PtSb is a metal, with no forbidden gap. How wide is the forbidden gap in PtSb2? It's 0.1 eV. Pt3Y7 is a metal, with no forbidden gap. PtGa2 is a metallic conductor, and has no forbidden gap.